Laboratory data

[experimental] GdFeO3 (ceramic, perovskite, nanosized grains, about 60 nm, for Gd): effective paramagnetic moment = 8.1 μB
[experimental] NaO2 (I, fcc, per O2- superoxide ion, for O): effective paramagnetic moment = 2.07 μB